Laboratory data

[experimental] Gd3Fe28.36Ti0.64 (Nd3(Fe,Ti)29 type): unit cell = a = 10.62 Å, b = 8.51 Å, c = 9.7 Å
[experimental] SrZnSnSe4 (orthorhombic): unit cell = a = 21.716 Å, b = 21.863 Å, c = 13.127 Å
[experimental] Te (hexagonal, chain, 298 K): unit cell = a = 4.457 Å, c = 5.929 Å
[experimental] BaMnF4 (BaZnF4 type): unit cell = a = 5.985 Å, b = 15.098 Å, c = 4.222 Å
[experimental] TbGaO3 (orthorhombic perovskite-like): unit cell = a = 5.307 Å, b = 5.531 Å, c = 7.578 Å
[experimental] Cu2ZnSiS4 (α, orthorhombic): unit cell = a = 7.437 Å
[experimental] Cu3Al4(PO4)3(OH)9(H2O)4 (zapatalite, tetragonal): unit cell = a = 15.223 Å, c = 11.518 Å
[experimental] ZnHg3S2Cl4 (hexagonal): unit cell = a = 7.257 Å, c = 10.848 Å